Reported measurements

composition & method & Poisson's ratio \\
\hline
Si3N4 (ceramic, commercial sintered grade SN282, 298 K) & experiment & 0.28 \\
C (polycrystal, graphite, isotropic graphite, extrapolated to zero porosity, 298 K) & experiment & 0.31 \\
ZnSe (sphalerite, CVD material) & experiment & 0.28 \\
W (isotropic aggregate, 293 K) & experiment & 0.28 \\
Sr (Fm-3m, polycrystal, fcc, derived from measured elastic moduli) & experiment & 0.28 \\
Ge (isotropic-solid value) & experiment & 0.2 \\
U (polycrystal, α, extruded, 298 K) & experiment & 0.21 \\
(Y2O3)0.995(ThO2)0.005 (ceramic, Y2O3 doped with 0.5 mol% ThO2) & experiment & 0.298 \\
Al2O3 (ceramic, engineering ceramic) & experiment & 0.25 \\
Al (polycrystal, 99.0% purity, annealed) & experiment & 0.33 \\
Ni (polycrystal, hard nickel, 298 K) & experiment & 0.31 \\
Si (film, polysilicon MEMS layer, 2.0 um thick) & experiment & 0.2 \\